Values from experiment

Q: What density has been measured for C (amorphous, film, diamondlike carbon)?
A: 2900 kg/m³.

Q: What density has been measured for UO2 (300 K)?
A: 10950 kg/m³.

Q: What density has been measured for Zn2Nd8(SiO4)6O2 (P63/m)?
A: 5680 kg/m³.

Task: give the experimental result for Sn (cast, approximate, 293 K).
Answer: density 7300 kg/m³

Q: What density has been measured for PbTe (cubic, 300 K)?
A: 8242 kg/m³.

Task: give the experimental result for Ca4Al2SO10(H2O)12 (R-3, AFm (monosulphate)).
Answer: density 2014 kg/m³

Q: What density has been measured for TiO2 (brookite)?
A: 4170 kg/m³.

Q: What density has been measured for Gd (polycrystal, 500 K)?
A: 7926 kg/m³.

Task: give the experimental result for Kr (solid, at the triple point, 115.76 K).
Answer: density 2900 kg/m³

Task: give the experimental result for Yb (293 K).
Answer: density 6965 kg/m³

Q: What density has been measured for W (fibre, 50-500 um diameter)?
A: 19300 kg/m³.

Task: give the experimental result for KH2PO4.
Answer: density 2330 kg/m³